Reported measurements

When Al0.915Ag0.085 (chemical interdiffusion coefficient, for Ag, 773 to 868 K) is measured, the activation energy of diffusion is 159.1 kJ/mol.
Researchers measured NaCl (above 550 C, for Na) and found that its activation energy of diffusion is 173.3 kJ/mol.
When Mo0.1Pd0.9 (chemical interdiffusion, for Mo, 1273 to 1873 K) is measured, the activation energy of diffusion is 293.1 kJ/mol.
Researchers measured Ge (for Li) and found that its activation energy of diffusion is 50 kJ/mol.
When MgO (intrinsic, for O) is measured, the activation energy of diffusion is 460 kJ/mol.
Researchers measured U (γ, for H, 1020 to 1250 K) and found that its activation energy of diffusion is 48.5 kJ/mol.
When UO2 (Fm-3m, fluorite, low-temperature interstitialcy mechanism, stoichiometric and non-stoichiometric, for O) is measured, the activation energy of diffusion is 112 kJ/mol.
When Fe (Fm-3m, fcc, for H) is measured, the activation energy of diffusion is 43 kJ/mol.
When MgAl2O4 (spinel, for O) is measured, the activation energy of diffusion is 404 kJ/mol.
Researchers measured Ti (alpha, for Ni, in the basal plane, 877 to 1100 K) and found that its activation energy of diffusion is 142 kJ/mol.
Researchers measured Hf (Im-3m, β (bcc, A2), for Hf, 2012 to 2351 K) and found that its activation energy of diffusion is 159.2 kJ/mol.
When Ti (self-diffusion, above 1473 K, for Ti) is measured, the activation energy of diffusion is 250 kJ/mol.
When Fe (γ (fcc), for C) is measured, the activation energy of diffusion is 134 kJ/mol.
When Fe (Fm-3m, γ, interstitial diffusion, for N) is measured, the activation energy of diffusion is 169 kJ/mol.
Researchers measured Fe (Fm-3m, γ (fcc), for B) and found that its activation energy of diffusion is 88 kJ/mol.
When Al2O3 (sapphire, for O, 1853 to 2113 K) is measured, the activation energy of diffusion is 788 kJ/mol.
When Fe (δ, for Ni, 1746 to 1767 K) is measured, the activation energy of diffusion is 262 kJ/mol.
When NiO (oxygen pressure 0.21 atm, for Fe, 1334 to 1514 K) is measured, the activation energy of diffusion is 108.4 kJ/mol.
Researchers measured Fe (ferrite (α), paramagnetic iron, for Mn, 1073 to 1173 K) and found that its activation energy of diffusion is 219.45 kJ/mol.
Researchers measured Al (interdiffusion, extrapolated to 0 at.% Mg, for Mg, 690 to 818 K) and found that its activation energy of diffusion is 125 kJ/mol.
Researchers measured Ag0.9544Sn0.0456 (polycrystal, for Ag, 973 to 1123 K) and found that its activation energy of diffusion is 166.2 kJ/mol.
Researchers measured Ni (fcc, for Ni) and found that its activation energy of diffusion is 279.5 kJ/mol.
Researchers measured V (Im-3m, bcc, for V) and found that its activation energy of diffusion is 317 kJ/mol.
When NaAlSiO4 (nepheline, for He) is measured, the activation energy of diffusion is 88 kJ/mol.
When Ti (alpha, for Mn, in the basal plane, 878 to 1135 K) is measured, the activation energy of diffusion is 189 kJ/mol.
Researchers measured SiO2 (amorphous, for Xe) and found that its activation energy of diffusion is 297 kJ/mol.
When Cu (for Ge, 975 to 1289 K) is measured, the activation energy of diffusion is 187.4 kJ/mol.
Researchers measured Pu0.2Zr0.8 (εβ, intrinsic diffusion in concentration gradient, for Zr, 1023 to 1173 K) and found that its activation energy of diffusion is 188.4 kJ/mol.
When Fe0.9165Si0.0835 (α, chemical interdiffusion, for Si, 1173 to 1373 K) is measured, the activation energy of diffusion is 215.3 kJ/mol.
Researchers measured Ag (for Ru, 1066 to 1219 K) and found that its activation energy of diffusion is 275.5 kJ/mol.
When Ti (α, for H, 773 to 1097 K) is measured, the activation energy of diffusion is 51.8 kJ/mol.
When Fe (γ, for Hf, 1371 to 1625 K) is measured, the activation energy of diffusion is 407 kJ/mol.